According to lab measurements, Fe2O3 (R-3c, hematite, hematite in coal fly ash, possibly impure, for Fe, 298 K) has a hyperfine field of 49.8 T. In the laboratory, Y3Fe5O12 (Ia-3d, garnet, a site, for Fe, 298 K) shows a hyperfine field of 48.5 T. In the laboratory, CuFeS2 (powder, chalcopyrite, in 15 min leach residue, for Fe, 300 K) shows a hyperfine field of 33.5 T. According to lab measurements, YBa2Cu3O6 (Cu(2) site, antiferromagnetic state, for Cu) has a hyperfine field of 7.95 T. In the laboratory, Fe2O3 (R-3c, powder, hematite, natural sample, for Fe, 110 K) shows a hyperfine field of 54.1 T. According to lab measurements, Fe3Sn (P63/mmc, DO19, for Fe, 77 K) has a hyperfine field of 26.2 T. According to lab measurements, Fe (dilute impurity in iron host, for Te) has a hyperfine field of 68.1 T. In the laboratory, MnF2 (P42/mnm, rutile, dilute Fe2+ impurity on Mn site, for Fe, 4.2 K) shows a hyperfine field of 22.8 T. In the laboratory, NpNi2 (for Np, 4.2 K) shows a hyperfine field of 230 T. In the laboratory, Gd3Fe5O12 (Ia-3d, powder, garnet, octahedral 16(a) site, for Fe, 298 K) shows a hyperfine field of 49.3 T. According to lab measurements, Gd2Fe14B (transferred field at B site, at maximum NMR intensity, domain-wall signal, for B) has a hyperfine field of 2.4 T. According to lab measurements, Ho2Co7B3 (Co 6i1 site, second of two signals, for Co, 4.2 K) has a hyperfine field of 4.43 T.